## Zn2SnO4 (Fd-3m, spinel)
Measured results
unit cell: a = 8.66 Å

## VB (CrB type)
Measured results
unit cell: b = 8.026 Å

## MgSO4(H2O)6 (monoclinic)
Measured results
unit cell: a = 10 Å, b = 7.2 Å, c = 24.3 Å

## Na3P (P63/mmc, Na3As type)
Measured results
unit cell: a = 4.98 Å, c = 8.797 Å

## Cd0.193Mn0.807Se (Fm-3m, NaCl type, solid solution at the miscibility limit, equilibrated at 1100 C)
Measured results
unit cell: a = 5.501 Å

## Ce3Te4 (I-43d, Th3P4 type)
Measured results
unit cell: a = 9.542 Å

## AgB2 (P6/mmm, AlB2 type)
Measured results
unit cell: a = 3 Å, c = 3.24 Å

## YB2 (P6/mmm, AlB2 type)
Measured results
unit cell: c = 3.838 Å

## FeCo (simple cubic)
Measured results
unit cell: a = 2.85 Å

## ThOF (Fm-3m, cubic fluorite)
Measured results
unit cell: a = 5.685 Å

## Y (Im-3m, β, bcc, high-temperature phase, 1490 C to melting point)
Measured results
unit cell: a = 4.11 Å

## Pr1.5Ce0.5Fe17 (R-3m, powder, rhombohedral Th2Zn17 type, 298 K)
Measured results
unit cell: a = 8.565 Å